{"formula": "Fe0.977Sn0.023", "source": "lab-measured", "Curie temperature [K]": 1041}
{"formula": "YCo4B (P6/mmm, CeCo4B type)", "source": "lab-measured", "Curie temperature [K]": 382}
{"formula": "Fe0.705Hf0.295", "source": "lab-measured", "Curie temperature [K]": 595}
{"formula": "Ni74.95Ga25Fe0.05", "source": "lab-measured", "Curie temperature [K]": 13.4}
{"formula": "Er", "source": "lab-measured", "Curie temperature [K]": 19.5}
{"formula": "YFe10.5W1.5 (I4/mmm, ThMn12 type)", "source": "lab-measured", "Curie temperature [K]": 500}
{"formula": "NiPt (chemically disordered)", "source": "lab-measured", "Curie temperature [K]": 98}
{"formula": "TbMn2Ge2 (I4/mmm, ThCr2Si2 type, first-order transition from antiferromagnetic to collinear ferrimagnetic)", "source": "lab-measured", "Curie temperature [K]": 95}
{"formula": "Tm2Fe17C2.5 (P63/mmc, Th2Ni17 type, C content approximate)", "source": "lab-measured", "Curie temperature [K]": 656}
{"formula": "FeNi3 (Pm-3m, Cu3Au type (L1_2), ordered, rapid heating)", "source": "lab-measured", "Curie temperature [K]": 863}
{"formula": "Co (γ, fcc)", "source": "lab-measured", "Curie temperature [K]": 1394}
{"formula": "YFe10.8W1.2 (I4/mmm, ThMn12 type)", "source": "lab-measured", "Curie temperature [K]": 500}
{"formula": "Pd0.975Ni0.025", "source": "lab-measured", "Curie temperature [K]": 12}
{"formula": "La0.5Nd0.15Ca0.35MnO3 (Pnma, polycrystal, orthorhombic perovskite)", "source": "lab-measured", "Curie temperature [K]": 206.3}
{"formula": "Sr2CrMoO6", "source": "lab-measured", "Curie temperature [K]": 420}
{"formula": "MnAs (P63/mmc, NiAs type, first-order transition to paramagnetic state)", "source": "lab-measured", "Curie temperature [K]": 315}
{"formula": "DyMn12 (I4/mmm, ThMn12 type, ordering of lanthanide moments only; Mn orders antiferromagnetically at higher temperature)", "source": "lab-measured", "Curie temperature [K]": 2.2}
{"formula": "Nd2Fe17N2.3 (R-3m, Th2Zn17 type)", "source": "lab-measured", "Curie temperature [K]": 732}
{"formula": "Nd2Fe16CoN2.9 (R-3m, powder, Th2Zn17 type)", "source": "lab-measured", "Curie temperature [K]": 773}
{"formula": "CdCr2S4 (Fd-3m, spinel)", "source": "lab-measured", "Curie temperature [K]": 84.5}
{"formula": "Nd0.5Sr0.5MnO3 (approximate; ferromagnetic metal only between this and 160 K)", "source": "lab-measured", "Curie temperature [K]": 255}
{"formula": "Fe", "source": "lab-measured", "Curie temperature [K]": 1040}
{"formula": "Gd0.70Er0.30NiAl (upper of several magnetic transitions)", "source": "lab-measured", "Curie temperature [K]": 47}
{"formula": "Co0.9414Rh0.0586 (Fm-3m, fcc)", "source": "lab-measured", "Curie temperature [K]": 1300}
{"formula": "La0.5Bi0.5MnO3 (perovskite, glassy ferromagnet, short-range order)", "source": "lab-measured", "Curie temperature [K]": 80}
{"formula": "La0.7Ca0.3MnO3", "source": "lab-measured", "Curie temperature [K]": 230}
{"formula": "Co2Mn0.5Fe0.5Ga", "source": "lab-measured", "Curie temperature [K]": 990}
{"formula": "La0.7Sr0.3MnO3 (film, 3 nm epitaxial film on SrTiO3 (001))", "source": "lab-measured", "Curie temperature [K]": 374}
{"formula": "CuFe2O4 (Fd-3m, spinel)", "source": "lab-measured", "Curie temperature [K]": 766}
{"formula": "Sm2CrSbO7", "source": "lab-measured", "Curie temperature [K]": 12}
{"formula": "Tb (P63/mmc, hcp, helical to ferromagnetic)", "source": "lab-measured", "Curie temperature [K]": 219.5}
{"formula": "Gd0.7Y0.3", "source": "lab-measured", "Curie temperature [K]": 220}